Values from experiment

Ta (1000 K) by measurement -> thermal conductivity 60 W/(m K)
Ti (773 K) by measurement -> thermal conductivity 18 W/(m K)
MgO (293 K) by measurement -> thermal conductivity 40.6 W/(m K)
ThC (Fm-3m, rock salt) by measurement -> thermal conductivity 28.9 W/(m K)
Cu0.706Zn0.294 (polycrystal, α, annealed, 298 K) by measurement -> thermal conductivity 121 W/(m K)
BeO (hexagonal) by measurement -> thermal conductivity 250 W/(m K)
CrB2 (hexagonal) by measurement -> thermal conductivity 32 W/(m K)
Zn (373 K) by measurement -> thermal conductivity 109.6 W/(m K)